Measured properties

Experiments find that ErBa2Cu3O6.9 (ceramic, 123, corrected for porosity, 10 MHz, 80 K) has a longitudinal speed of sound of 4.44 km/s.
Experiments find that SrO (Fm-3m, rock salt, Hill average from single-crystal constants, 300 K) has a longitudinal speed of sound of 5.674 km/s.
Experiment gives Na (along [111], 210 K) a longitudinal speed of sound of 3.58 km/s.
Experiments find that NaCl (Fm-3m, polycrystal, NaCl structure, derived from elastic constants and density, VRH average) has a longitudinal speed of sound of 4.528 km/s.
Experiment gives Si (along [110], 298 K) a longitudinal speed of sound of 9.1333 km/s.
Experiment gives Si3N4 (approximate) a longitudinal speed of sound of 11 km/s.
Experiments find that NaBrO3 (along [100], 298 K) has a longitudinal speed of sound of 4.08 km/s.
Experiment gives CsI (along [110], 293 K) a longitudinal speed of sound of 2.21 km/s.